CaSO4(H2O)0.5 (298 K) by measurement -> formation enthalpy -1580 kJ/mol
Au2O3 (298 K) by measurement -> formation enthalpy -9.6 kJ/mol
BaH2 (distorted PbCl2 type, 298 K) by measurement -> formation enthalpy -172 kJ/mol
AlCl3 (298 K) by measurement -> formation enthalpy -696 kJ/mol
Eu2O3 (298 K) by measurement -> formation enthalpy -1650 kJ/mol
Sm2O3 by measurement -> formation enthalpy -1830 kJ/mol
Cu3(OH)2(CO3)2 (azurite, 298.15 K) by measurement -> formation enthalpy -1680 kJ/mol
Re2O7 (298 K) by measurement -> formation enthalpy -1240 kJ/mol
NiAl (cubic, 298 K) by measurement -> formation enthalpy -118 kJ/mol
TiCl2 (CdI2 type, 298 K) by measurement -> formation enthalpy -514 kJ/mol
Cs2SO4 (orthorhombic) by measurement -> formation enthalpy -1440 kJ/mol
Mo2N (face centred cubic) by measurement -> formation enthalpy -80 kJ/mol
HfO2 (298 K) by measurement -> formation enthalpy -1100 kJ/mol
UCl4(NH3)6 by measurement -> formation enthalpy -1720 kJ/mol
LuF3 by measurement -> formation enthalpy -1680 kJ/mol
KCl (cubic, 298 K) by measurement -> formation enthalpy -437 kJ/mol